composition	Young's modulus (lab-measured) [GPa]
Mo2C (cph (L'_3), along boule short axis, in the basal plane)	566.82
Si3N4 (amorphous, 298 K)	290
SiC (fibre, typical value)	400
Si3N4	330
AlN (hexagonal)	343.7
Cu (electrodeposit, sulfate bath)	108
SiC (F-43m, film, β, CVD coating)	400
PbTe	58